Task: give the experimental result for FeWO4 (ferberite).
Answer: unit cell a = 4.73 Å, b = 5.703 Å, c = 4.952 Å

Q: What unit cell has been measured for BaMnF5(H2O)?
A: a = 5.37 Å, b = 8.172 Å, c = 6.28 Å.

Q: What unit cell has been measured for Mo6Se7.6 (Chevrel phase, nominal starting composition, hexagonal cell, 298 K)?
A: a = 9.56 Å, c = 11.17 Å.

Q: What unit cell has been measured for KTaO3 (perovskite, cubic or pseudocubic perovskite cell)?
A: a = 3.989 Å.

Q: What unit cell has been measured for CaB2O4 (orthorhombic, Pnca setting)?
A: a = 6.19 Å, b = 11.6 Å, c = 4.28 Å.

Q: What unit cell has been measured for SmVO3 (orthorhombic perovskite, Pbnm, 298 K)?
A: a = 5.395 Å, b = 5.601 Å, c = 7.683 Å.

Q: What unit cell has been measured for Bi2Sr3Fe2O9 (oxygen excess y not specified (O9+y); commensurate modulated supercell, B222 setting)?
A: a = 27.245 Å, b = 5.426 Å, c = 31.696 Å.

Task: give the experimental result for NiSb (P63/mmc, NiAs type, 298 K).
Answer: unit cell a = 3.933 Å, c = 5.135 Å

Task: give the experimental result for Rh0.33Re0.67 (P63/mmc, hcp, prepared in H2 at 600 C).
Answer: unit cell a = 2.74 Å, c = 4.37 Å

Q: What unit cell has been measured for Mn1.875Fe0.75Ni0.375O4 (spinel, solid solution at the cubic-tetragonal composition boundary, 298 K)?
A: a = 8.46 Å.

Q: What unit cell has been measured for SrC2 (I4/mmm, CaC2 type, tetragonal)?
A: a = 4.11 Å, c = 6.68 Å.

Q: What unit cell has been measured for K2S2O7 (monoclinic)?
A: a = 12.35 Å, b = 7.31 Å, c = 7.27 Å.

Task: give the experimental result for Fe4As2O11 (angelellite).
Answer: unit cell a = 5.03 Å, b = 6.49 Å, c = 7.11 Å

Q: What unit cell has been measured for PbTeCl2 (kolarite, orthorhombic)?
A: a = 5.93 Å, b = 3.25 Å, c = 3.89 Å.

Q: What unit cell has been measured for ErS (Fm-3m, NaCl type, 298 K)?
A: a = 5.422 Å.

Q: What unit cell has been measured for Mn3B4 (orthorhombic)?
A: a = 3.032 Å, b = 12.86 Å, c = 2.96 Å.

Q: What unit cell has been measured for NiSe1.15 (orthorhombic superstructure of NiAs type, 293 K)?
A: a = 6.293 Å, b = 10.901 Å, c = 15.957 Å.

Q: What unit cell has been measured for Zn2GeO4 (R-3)?
A: a = 14.19 Å, c = 9.46 Å.

Task: give the experimental result for AgNbO3 (orthorhombic perovskite, 298 K).
Answer: unit cell a = 5.546 Å, b = 5.603 Å, c = 15.636 Å

Task: give the experimental result for Ca5Si5.5O17H2(H2O)8 (1.4-nm tobermorite, pseudocell).
Answer: unit cell c = 27.97 Å

Task: give the experimental result for TmRhO3 (orthorhombic).
Answer: unit cell a = 5.203 Å, b = 5.697 Å, c = 7.543 Å

Q: What unit cell has been measured for Sm3Te4 (I-43d, Th3P4 type)?
A: a = 9.494 Å.

Q: What unit cell has been measured for La12B11O31F7 (triclinic)?
A: a = 7.734 Å, b = 7.786 Å, c = 13.869 Å.

Q: What unit cell has been measured for Cu6PbO2(SeO3)2Cl5 (allochalcoselite)?
A: a = 18.468 Å, b = 6.147 Å, c = 15.314 Å.